## Nd (ideal, residual resistivity subtracted, 295 K)
Experimental results
resistivity: 59 μΩ cm

## NbC0.759 (ceramic, pressed and sintered powder, 298 K)
Experimental results
resistivity: 150 μΩ cm

## Fe (99.98% Fe, hydrogen purified)
Experimental results
resistivity: 10 μΩ cm

## Fe3O4 (magnetite, near-metallic state above Verwey temperature)
Experimental results
resistivity: 4000 μΩ cm

## LaIn3 (300 K)
Experimental results
resistivity: 15.7 μΩ cm

## Yb
Experimental results
resistivity: 28.5 μΩ cm

## Cu0.530Ni0.470 (formula converted from nominal weight percent)
Experimental results
resistivity: 49.87 μΩ cm

## YGe (298 K)
Experimental results
resistivity: 79 μΩ cm